Measured properties

Experiment gives Ti (120 K) a bulk modulus of 109 GPa.
Experiments find that Ge (from single-crystal stiffnesses, 173 K) has a bulk modulus of 76.2 GPa.
Experiments find that CaMoO4 (I41/a, powellite (scheelite type), K' fixed at 4) has a bulk modulus of 81.5 GPa.
Experiment gives Mg2SiO4 (olivine, adiabatic) a bulk modulus of 129 GPa.
Experiment gives GaN (Fm-3m, NaCl type, bulk material, high-pressure phase) a bulk modulus of 208 GPa.
Experiments find that MgAl2O4 (adiabatic, isotropic average from single-crystal moduli, 750 K) has a bulk modulus of 197.7 GPa.
Experiments find that MgAl2O4 (spinel, derived from measured single-crystal elastic constants) has a bulk modulus of 196 GPa.
Experiment gives MgO(Al2O3)3.5 (spinel, adiabatic, 298 K) a bulk modulus of 216 GPa.
Experiment gives NaAlSi2O6 (jadeite, isothermal, K'=4 fixed, 300 K) a bulk modulus of 129.2 GPa.
Experiment gives HfO2 (powder, isothermal, K' assumed 5) a bulk modulus of 145 GPa.
Experiments find that Mg1.68Fe0.32SiO4 (β, isothermal) has a bulk modulus of 174 GPa.
Experiments find that CsCl has a bulk modulus of 17.1 GPa.